Reported measurements

Experiments find that B (approximate) has a work function of 4.6 eV.

Experiments find that CaO has a work function of 2.34 eV.

Experiments find that Sm2O3 (apparent, from Richardson plot) has a work function of 2.98 eV.

Experiment gives Fe (film, clean polycrystalline film, annealed at 333 K) a work function of 4.3 eV.

Experiments find that Th (polycrystal, preferred literature value) has a work function of 3.7 eV.

Experiments find that Ta (1100 to 2200 K) has a work function of 4.25 eV.

Experiments find that Pt (film, clean film prepared in ultrahigh vacuum) has a work function of 5.62 eV.

Experiment gives Ta (bcc) a work function of 4.19 eV.

Experiments find that Mo has a work function of 4.45 eV.

Experiments find that Pt (approximate value) has a work function of 5.3 eV.

Experiment gives Pt (Fm-3m, (111) face, fcc) a work function of 5.93 eV.

Experiments find that K (approximate) has a work function of 2.3 eV.